| Material | $E_g$ (eV) |
|---|---|
| calcium disilicide | 0 |
| Ca2Al3Si4 | 0 |